By experiment, one obtains for Ge2Sb2Te5 (film, crystalline) a heat capacity of 214 J/(mol K).